Laboratory data

- Y (α, along c, 298 K): resistivity (measured) 35.5 μΩ cm
- Nb (Im-3m, bcc, 293 K): resistivity (measured) 14.2 μΩ cm
- NbN (300 K): resistivity (measured) 54 μΩ cm
- HfC (240 K): resistivity (measured) 49 μΩ cm
- MoAl2 (293 K): resistivity (measured) 241 μΩ cm
- W (bulk metal reference value): resistivity (measured) 4.6 μΩ cm
- Mg (P63/mmc, hcp, along c, 293 K): resistivity (measured) 3.85 μΩ cm
- HfB2 (hexagonal): resistivity (measured) 10 μΩ cm
- Dy (293 K): resistivity (measured) 90 μΩ cm
- TiB2 (673 K): resistivity (measured) 36 μΩ cm
- CoSi2 (film, cosputtered alloy film): resistivity (measured) 25 μΩ cm
- Al (electrical conductor grade): resistivity (measured) 2.79 μΩ cm
- Fe0.512Ni0.488 (pore-free material): resistivity (measured) 45 μΩ cm
- Rh (ideal, residual resistivity subtracted, 295 K): resistivity (measured) 4.78 μΩ cm
- Mn (polycrystal, cubic (complex), 295 K): resistivity (measured) 140 μΩ cm
- Al0.945Mg0.055 (polycrystal, 350 K): resistivity (measured) 5.93 μΩ cm